Measured properties

Experiments find that KF(H2O)2 (Pmc21, orthorhombic) has a density of 1.7 g/cm³.

Experiments find that SiO2 (amorphous, silica glass) has a density of 2.2 g/cm³.

Experiment gives NaFe3Al6(BO3)3Si6O18(OH)4 (schorl (tourmaline)) a density of 3.3 g/cm³.

Experiments find that TlGaSnSe4 (cubic, X-ray density) has a density of 5.8 g/cm³.

Experiment gives AuSb2 (Pa-3, aurostibite, from X-ray cell) a density of 9.9 g/cm³.

Experiments find that SiO2 (P6222, high quartz, high-temperature form) has a density of 2.5 g/cm³.

Experiment gives KAl(NH2)4 (α, orthorhombic) a density of 1.4 g/cm³.

Experiments find that Ca3Al2Si3O12 (Ia-3d, grossularite (garnet)) has a density of 3.6 g/cm³.

Experiment gives Al (polycrystal, tube) a density of 2.7 g/cm³.

Experiments find that Ba (298 K) has a density of 3.6 g/cm³.

Experiments find that Mn3O4 has a density of 4.8 g/cm³.

Experiments find that SiO2 (melanophlogite, approximate, from specific gravity) has a density of 2 g/cm³.

Experiment gives Zr (P63/mmc, hcp, uncertain, 298 K) a density of 6.5 g/cm³.

Experiments find that CsZnYbS3 (orthorhombic, X-ray density) has a density of 4.9 g/cm³.

Experiments find that OsO2 (P42/mnm, tetragonal) has a density of 11 g/cm³.

Experiments find that CoS (amorphous) has a density of 5.5 g/cm³.